Experimental results

[measured] Au0.398Pt0.602 (composition converted from wt%, 673 K): linear thermal expansion coefficient = 11 10⁻⁶/K
[measured] Ir (polycrystal, 90 to 292 K): linear thermal expansion coefficient = 5.7 10⁻⁶/K
[measured] Si (300 K): linear thermal expansion coefficient = 2.6 10⁻⁶/K
[measured] AlN (P63mc, ceramic, wurtzite, 298 to 673 K): linear thermal expansion coefficient = 4.3 10⁻⁶/K
[measured] Mg2Si2O6 (protoenstatite, mean, above 1080 C, along c): linear thermal expansion coefficient = 8.8 10⁻⁶/K
[measured] Cu0.676Zn0.324 (well-annealed, provisional values, 700 K): linear thermal expansion coefficient = 22 10⁻⁶/K
[measured] Y3Al5O12 (Ia-3d, garnet): linear thermal expansion coefficient = 7.3 10⁻⁶/K
[measured] Al2SiO5 (sillimanite, along b, 298 to 1273 K): linear thermal expansion coefficient = 7.7 10⁻⁶/K
[measured] GaN (film, epitaxial on sapphire, along a, 298 K): linear thermal expansion coefficient = 3.8 10⁻⁶/K
[measured] MoBe12: linear thermal expansion coefficient = 12 10⁻⁶/K
[measured] Si (Fd-3m, diamond, 298 to 773 K): linear thermal expansion coefficient = 3.5 10⁻⁶/K
[measured] Co0.683Fe0.311Mn0.005 (polycrystal, well-annealed, provisional evaluated values, 800 K): linear thermal expansion coefficient = 13 10⁻⁶/K
[measured] YBaCo3.2Fe0.8O7 (ceramic, mean, in air, oxygen content nonstoichiometric (delta), 750 to 1273 K): linear thermal expansion coefficient = 10 10⁻⁶/K
[measured] YAlO3: linear thermal expansion coefficient = 8.2 10⁻⁶/K
[measured] TiN (cubic (fcc), 298 to 1273 K): linear thermal expansion coefficient = 9.4 10⁻⁶/K
[measured] Cr (electrolytic Cr, annealed at 1000 C, 473 K): linear thermal expansion coefficient = 9.1 10⁻⁶/K
[measured] Si (700 K): linear thermal expansion coefficient = 3.9 10⁻⁶/K
[measured] ZnO (P63mc, zincite, mean coefficient on heating, labelled alpha-1000; bulk linear, not along one axis): linear thermal expansion coefficient = 7.7 10⁻⁶/K
[measured] AlN (ceramic, translucent, Y impurity, 293 to 673 K): linear thermal expansion coefficient = 4.6 10⁻⁶/K
[measured] Lu (along a, 298 K): linear thermal expansion coefficient = 4.8 10⁻⁶/K
[measured] TiO2 (ceramic, 293 K): linear thermal expansion coefficient = 6.8 10⁻⁶/K
[measured] Yb (1000 K): linear thermal expansion coefficient = 34 10⁻⁶/K
[measured] W (273 to 1548 K): linear thermal expansion coefficient = 4.9 10⁻⁶/K
[measured] ZnSe (CVD): linear thermal expansion coefficient = 7.2 10⁻⁶/K